Laboratory data

[experimental] Pb2Y8Si6O26 (apatite): unit cell = a = 9.42 Å, c = 6.8 Å